Measured properties

composition, source, density [kg/m³]
"Be2SiO4 (R-3, phenakite)", experimental, 2980
Ca (600 K), experimental, 1517
P2O5 (layer form), experimental, 2720
(NH4)2Fe(SO4)2(H2O)6 (293 K), experimental, 1860
Ti3SiC2 (P63/mmc), experimental, 4520
"Fe0.661Ni0.339 (composition converted from weight %, 293.15 K)", experimental, 8130
"TiO2 (orthorhombic, 293 K)", experimental, 4170
Ta (293 K), experimental, 16500
Al2SiO5 (kyanite), experimental, 3550
"C (not diamond, 293 K)", experimental, 2250
W, experimental, 19376
Fe (commercially pure), experimental, 7790
Na (at STP), experimental, 970
(ZrO2)0.845(Y2O3)0.155 (cubic), experimental, 5868
Cu3AsS4 (enargite), experimental, 4500
WC (298 K), experimental, 15630
TiFeH1.95, experimental, 5470
BN (cubic (β)), experimental, 3480
"ZrFe2 (Fd-3m, polycrystal, C15 Laves)", experimental, 7614
"CdSe (hexagonal, 298 K)", experimental, 5684
"Ti (α, 293 K)", experimental, 4540
"Al2O3 (R-3c, corundum, 293 K)", experimental, 3965
Mg3(PO4)2(H2O)22 (288 K), experimental, 1640
Sb (293 K), experimental, 6619
Rh (300 K), experimental, 12450
"As (rhombohedral, 299 K)", experimental, 5778
"S (β, 293 K)", experimental, 1958
Pb2MgWO6 (C2221), experimental, 9190
"Si3N4 (ceramic, hot-pressed)", experimental, 3190
Dy (293 K), experimental, 8500
"MoS2 (hexagonal, natural molybdenite)", experimental, 4900
Th (1200 K), experimental, 11300